As measured, Na0.44Ca0.56Al1.56Si2.44O8 (plagioclase) is found to have an elastic constant C22 of 172 GPa.
Al5SiO9.5 (mullite, 298 K) was studied experimentally, and its elastic constant C22 equals 244.2 GPa.
U (α, 298 K) was studied experimentally, and its elastic constant C22 equals 198.5 GPa.
SbSI (paraelectric phase I, listed as constant-D stiffness, paraelectric phase, 295 K) was studied experimentally, and its elastic constant C22 equals 32.7 GPa.
U (α, 293 K) was studied experimentally, and its elastic constant C22 equals 199 GPa.
As measured, BeAl2O4 (chrysoberyl, Cr-doped) is found to have an elastic constant C22 of 464 GPa.
As measured, NaNH4SeO4(H2O)2 (293 K) is found to have an elastic constant C22 of 33.79 GPa.
Fe2SiO4 (fayalite (olivine), 298 K) was studied experimentally, and its elastic constant C22 equals 168 GPa.
Mg2SiO4 (forsterite, adiabatic) was studied experimentally, and its elastic constant C22 equals 201 GPa.
Mg0.8Fe0.2SiO3 (orthorhombic pyroxene, 298 K) was studied experimentally, and its elastic constant C22 equals 169.8 GPa.
As measured, CaFeSi2O6 (hedenbergite, 298 K) is found to have an elastic constant C22 of 176 GPa.
NiSO4(H2O)7 (orthorhombic, 298 K) was studied experimentally, and its elastic constant C22 equals 31.1 GPa.